Measured properties

When Pb0.99K0.01Te0.70Se0.25S0.05 (4.9e+19 carriers per cm³, p-type, 298 K) is measured, the Seebeck coefficient is 46.997 μV/K.

When PbTe (p-type, hole density similar to 4e19 per cm3, approximate, 300 K) is measured, the Seebeck coefficient is 70 μV/K.

When Ag (older Pb reference scale, 1100 K) is measured, the Seebeck coefficient is 9.06 μV/K.

Researchers measured NiSi and found that its Seebeck coefficient is 8 μV/K.

When PbTe (polycrystal, 6.2e+18 carriers per cm³, p-type, Ag-doped, spark plasma sintered, 100 nm to 1 um grains, 95% dense, 298 K) is measured, the Seebeck coefficient is 207 μV/K.

Researchers measured V (273 K) and found that its Seebeck coefficient is 0.13 μV/K.

Researchers measured Tl2Ba2Ca0.9Y0.1Cu1.92Co0.08O8 (ceramic, Tl-2212, nominal cations, 300 K) and found that its Seebeck coefficient is 12 μV/K.

When Zr (orientation average, 150 K) is measured, the Seebeck coefficient is 7.5 μV/K.

When Er (1000 K) is measured, the Seebeck coefficient is 4.2 μV/K.

Researchers measured Pb0.99In0.01Te (film, 3e+18 carriers per cm³, n-type, polycrystalline film, 300 K) and found that its Seebeck coefficient is -350 μV/K.

Researchers measured Ag2S (P21/c, α, approximate value, n-type, 1e14-1e15 electrons per cm3, 298 K) and found that its Seebeck coefficient is -1000 μV/K.

Researchers measured Nb (polycrystal, 500 K) and found that its Seebeck coefficient is -1.5 μV/K.

When YBa2Cu3O7 (approximate, normal state just above Tc, along c, 90 K) is measured, the Seebeck coefficient is 1 μV/K.

When Al64Cu20Co15Si1 (decagonal quasicrystal, along periodic axis, along c, 298 K) is measured, the Seebeck coefficient is 7.5 μV/K.

When Au (99.99% pure, 273 K) is measured, the Seebeck coefficient is 1.7 μV/K.

When Ce0.1Co4Sb12 (1.9e+20 carriers per cm³, filled skutterudite, nominal filling, 4.7% void occupancy found) is measured, the Seebeck coefficient is -168 μV/K.

When Au3Cu (disordered, 298 K) is measured, the Seebeck coefficient is 0.5 μV/K.

Researchers measured Os (orientation average, 200 K) and found that its Seebeck coefficient is -4 μV/K.

Researchers measured TiO (800 K) and found that its Seebeck coefficient is -11.75 μV/K.

When Eu0.1Co4Sb12 (4.9e+20 carriers per cm³, skutterudite, nominal composition, measured void occupancy 7.9%) is measured, the Seebeck coefficient is -116 μV/K.

Researchers measured Y2C3 (I-43d, polycrystal, Pu2C3 type, 293 K) and found that its Seebeck coefficient is -11.1 μV/K.

Researchers measured Sb2Te3 (film, 2.4e+19 carriers per cm³, p-type, 61.4% Te, deposited at 150 C) and found that its Seebeck coefficient is 140 μV/K.

Researchers measured InAs (7.4e+16 carriers per cm³, n-type, 300 K) and found that its Seebeck coefficient is -150 μV/K.

Researchers measured PbTe (polycrystal, 6.2e+18 carriers per cm³, n-type, pressed, approximate, 300 K) and found that its Seebeck coefficient is -160 μV/K.